Experiment gives Li3PS4 (amorphous, 75Li2S-25P2S5 glass, ball-milled, for Li) an activation energy of ionic conduction of 34 kJ/mol.
Experiments find that NaCl (intrinsic, for Na) has an activation energy of ionic conduction of 169 kJ/mol.